Laboratory data

Measurements on GaSb (F-43m, zincblende, along [100], heavy holes) yield a hole mass of 0.25 m_e. By experiment, one obtains for GaAs (F-43m, zincblende, light holes) a hole mass of 0.085 m_e. By experiment, one obtains for PbSe (fcc, transverse) a hole mass of 0.046 m_e. Measurements on PbSe (Fm-3m, rock-salt) yield a hole mass of 0.1 m_e. Measurements on Pb0.83Sn0.17Te (Fm-3m, 1e+20 carriers per cm³, NaCl type, susceptibility mass, p-type, Drude fit, 77 K) yield a hole mass of 0.42 m_e. By experiment, one obtains for AgBr (polaron mass, uppermost valence band at L point, along [111]) a hole mass of 1.8 m_e. By experiment, one obtains for CdS (P63mc, wurtzite, A valence band, in the basal plane) a hole mass of 0.68 m_e. By experiment, one obtains for InSb (heavy hole, along [110], 20 K) a hole mass of 0.42 m_e. Measurements on Bi2Te3 (R-3m, cyclotron mass, B parallel to c, in the basal plane) yield a hole mass of 0.09 m_e. By experiment, one obtains for Ge (conductivity, 300 K) a hole mass of 0.23 m_e. Measurements on Ge (heavy holes, 4 K) yield a hole mass of 0.3 m_e. By experiment, one obtains for Si (Fd-3m, diamond, averaged, heavy holes) a hole mass of 0.54 m_e.